Experiments find that Pb0.9823Tl0.0177 (77 K) has an elastic constant C11 of 54 GPa.
Experiment gives Cu0.909Zn0.091 (300 K) an elastic constant C11 of 157 GPa.
Experiments find that La3Ga5.5Ta0.5O14 (langasite type) has an elastic constant C11 of 189 GPa.
Experiment gives Ne (fcc, 24 K) an elastic constant C11 of 1.2 GPa.
Experiments find that LiBr (Fm-3m, NaCl structure, adiabatic, 298 K) has an elastic constant C11 of 39 GPa.
Experiments find that Co2SiO4 (300 K) has an elastic constant C11 of 308 GPa.
Experiment gives Sr (298 K) an elastic constant C11 of 15 GPa.
Experiments find that Ag0.987Cd0.013 has an elastic constant C11 of 123 GPa.
Experiments find that RbI (cubic, 260 K) has an elastic constant C11 of 26 GPa.
Experiments find that Pb has an elastic constant C11 of 56 GPa.
Experiments find that K (298 K) has an elastic constant C11 of 3.7 GPa.
Experiments find that CdF2 (Fm-3m, fluorite, 300 K) has an elastic constant C11 of 186 GPa.